Experimental results

BW2 (I4/mcm, C16) | experimental | superconducting temperature 3.1 K
Rh2Se5 | experimental | superconducting temperature 1.04 K
Mo2C (orthorhombic, excess carbon present) | experimental | superconducting temperature 4.05 K
MoC (zero field) | experimental | superconducting temperature 8 K
La3Ni4P4O2 | experimental | superconducting temperature 2.2 K
Pd2As (α, hexagonal) | experimental | superconducting temperature 0.66 K
TlBa2Ca3Cu4O11 (approximate) | experimental | superconducting temperature 120 K
HgBa2Ca2Cu3O8 (oxygen content 8+y) | experimental | superconducting temperature 133 K
Nd1.85Ce0.15CuO3.98 (approximate, maximum at optimal electron doping) | experimental | superconducting temperature 25 K
Na2CsC60 (fcc, sample No. 1, nominal composition) | experimental | superconducting temperature 10.5 K
Sn (Fm-3m, film, fcc, vapour-quenched on Ag substrate) | experimental | superconducting temperature 5.5 K
HgBa2Ca2Cu3O8 | experimental | superconducting temperature 133 K
La1.85Sr0.15Cu0.975Ni0.025O4 (ceramic) | experimental | superconducting temperature 22 K
LaO0.8F0.2FeAs0.95Sb0.05 (1111) | experimental | superconducting temperature 30.1 K
Nb0.9W0.1 | experimental | superconducting temperature 7.1 K
CoBi (synthesized at about 40,000 atm) | experimental | superconducting temperature 0.5 K